Laboratory data

## KAlSi2O6 (at 589 nm, leucite)
Lab-measured results
birefringence: 0.001